Sb (average over crystal axes, 400 K) | measured | linear thermal expansion coefficient 11.4 10⁻⁶/K
RbH2PO4 (in the basal plane) | measured | linear thermal expansion coefficient 19 10⁻⁶/K